ThO2 (sample density 9.11 g/cm3, 600 K) | measured | thermal conductivity 6.6 W/(m K)
SiO2 (1873 K) | measured | thermal conductivity 2.5 W/(m K)
BeO (200 K) | measured | thermal conductivity 720 W/(m K)
Be3Al2Si6O18 (P6/mcc, beryl, in the basal plane, 298 K) | measured | thermal conductivity 7.8 W/(m K)
CaYAlO4 (I4/mmm, K2NiF4 type, a-cut crystal, along a) | measured | thermal conductivity 3.6 W/(m K)
Cr (1200 K) | measured | thermal conductivity 62 W/(m K)
Ti2AlC (298 K) | measured | thermal conductivity 46 W/(m K)
Os (273 K) | measured | thermal conductivity 88 W/(m K)
Ge30P16Te8 (298 K) | measured | thermal conductivity 0.9 W/(m K)
Fe (573 K) | measured | thermal conductivity 55 W/(m K)
Sb2Te3 (2.1e+20 carriers per cm³, p-type, along c, 300 K) | measured | thermal conductivity 1.6 W/(m K)
Na2Mg3Al2Si8O22(OH)2 (polycrystal, glaucophane, average over crystal orientations, 298 K) | measured | thermal conductivity 2.2 W/(m K)
Ca5In2Sb6 (Pbam, 500 K) | measured | thermal conductivity 1 W/(m K)
Al2O3 (ceramic, >99% pure, unirradiated, 673 K) | measured | thermal conductivity 15 W/(m K)